Values from experiment

composition	magnetic order (experimental)
SmFeO3 (Pnma, with weak ferromagnetic moment)	antiferromagnetic
FePS3 (monolayer, zigzag order)	antiferromagnetic